Measured properties

## InAs (F-43m)
Measured results
bulk modulus: 61 GPa